composition, source, heat capacity [cal/(mol K)]
"Ca (Fm-3m, fcc)", measured, 6.29
AlBr3 (298 K), measured, 24.3
PbS (298 K), measured, 11.82
Pt (face-centered cubic), measured, 6.185
Na2S (298 K), measured, 20.299
Ca2Al2SiO7 (298 K), measured, 49.09
"Ca(PO3)2 (β, 298 K)", measured, 34.68
"MnS (green, 298 K)", measured, 11.94
"VC0.88 (corrected for free carbon, 298.15 K)", measured, 7.722
Li4SiO4 (298 K), measured, 35.045
AgCl, measured, 11.7
CsOH (298 K), measured, 16.22
"MnSO4(H2O)5 (mean over the range, 290 to 319 K)", measured, 77.9
AlF3 (288 to 306 K), measured, 19.3
Ni (298 K), measured, 6.13
"Si (crystalline, 298 K)", measured, 4.8